TeF4 | experimental | melting point 129 °C
BaGa2GeSe6 (trigonal) | experimental | melting point 877 °C
BaMnSnS4 (orthorhombic, congruent) | experimental | melting point 829 °C
Cu(NO3)2(H2O)3 | experimental | melting point 112 °C
HBO2 (Pnma, orthorhombic, HBO2-III) | experimental | melting point 176 °C
CdSb | experimental | melting point 455 °C
Ca4Al2Fe2O10 (orthorhombic) | experimental | melting point 1418 °C
XeF2(SbF5) | experimental | melting point 165 °C